{"formula": "Nb2O5 (amorphous, film, dual ion beam sputtered, as deposited)", "source": "measured", "Young's modulus [GPa]": 121}
{"formula": "SiO2 (amorphous, film, thermal oxide on Si, possibly densified by indentation, 298 K)", "source": "measured", "Young's modulus [GPa]": 85}
{"formula": "Bi2Se3 (film, polycrystalline, (00l)-textured)", "source": "measured", "Young's modulus [GPa]": 58.6}
{"formula": "Al (film, 480 nm thick, DC sputtered)", "source": "measured", "Young's modulus [GPa]": 70}
{"formula": "Cr2AlC (polycrystal, dense hot-pressed sample, 298 K)", "source": "measured", "Young's modulus [GPa]": 282}
{"formula": "Al2O3 (polycrystal, α, commercial fibre, >99% Al2O3, along fibre axis)", "source": "measured", "Young's modulus [GPa]": 373}
{"formula": "Bi (polycrystal, annealed, commercial purity)", "source": "measured", "Young's modulus [GPa]": 31.716}
{"formula": "Ni (Fm-3m, fcc)", "source": "measured", "Young's modulus [GPa]": 200}